Al (293 K) | lab-measured | thermal conductivity 244 W/(m K)
Ti2AlN (211 MAX phase, lattice part, sample a, 298 K) | lab-measured | thermal conductivity 31 W/(m K)
Sn (superconducting state; typical value, depends on purity and specimen size, 0.2 K) | lab-measured | thermal conductivity 0.4 W/(m K)
Pb0.999In0.001Te (polycrystal, 5.1e+18 carriers per cm³, total, n-type, spark plasma sintered, 300 K) | lab-measured | thermal conductivity 2.2 W/(m K)